- SiO (amorphous, at 124 nm): extinction coefficient (lab-measured) 0.6843
- Ni (at 539.1 nm): extinction coefficient (lab-measured) 3.19
- Os (at 1550 nm): extinction coefficient (lab-measured) 5.95
- InP (at 639.1 nm): extinction coefficient (lab-measured) 0.299
- Eu (at 633 nm): extinction coefficient (lab-measured) 3.05
- Al (at 9500 nm): extinction coefficient (lab-measured) 86
- Cr (at 632.8 nm, 298 K): extinction coefficient (lab-measured) 3.315
- InSb (at 387.5 nm): extinction coefficient (lab-measured) 2.093
- Ge4SbTe5 (amorphous, film, at 650 nm): extinction coefficient (lab-measured) 1.3
- Al (at 9918 nm): extinction coefficient (lab-measured) 89.25
- Cu (film, at 550 nm, indicative, varies with preparation): extinction coefficient (lab-measured) 2.863
- Ni (film, at 1938 nm): extinction coefficient (lab-measured) 9.09
- PbTe (at 488 nm, 298 K): extinction coefficient (lab-measured) 2.7
- SiC (P63mc, at 4300 nm, 4H, n-type, as-received substrate, from angle-resolved absorption model): extinction coefficient (lab-measured) 0.0037
- Si (Fd-3m, at 413 nm, diamond cubic): extinction coefficient (lab-measured) 0.269
- CrSi2 (film, at 619.9 nm, polycrystalline film): extinction coefficient (lab-measured) 2.355
- SiO2 (amorphous, film, at 248 nm): extinction coefficient (lab-measured) 0.001
- GaAs (at 37100 nm, at reststrahlen peak of K, approximate): extinction coefficient (lab-measured) 11.6
- Si (at 500 nm): extinction coefficient (lab-measured) 0.073
- Ge (at 124 nm): extinction coefficient (lab-measured) 0.86
- GaAs (at 275.4 nm, intrinsic, 298 K): extinction coefficient (lab-measured) 2.919
- Cu (film, at 25.83 nm): extinction coefficient (lab-measured) 0.14
- InP (at 206.6 nm): extinction coefficient (lab-measured) 2.113
- In (at 1050 nm, 298 K): extinction coefficient (lab-measured) 7.94